Measured properties

formula, source, unit cell
Na4Al3Si9O24Cl (marialite), lab-measured, "a = 12.1 Å, c = 7.6 Å"
"HBr(H2O) (R3m, hexagonal axes, 91 K)", lab-measured, a = 5.058 Å
"Li (P63/mmc, α, hcp, below -193 C)", lab-measured, a = 3.111 Å
Si (boron content 1e14 cm-3), lab-measured, a = 5.429 Å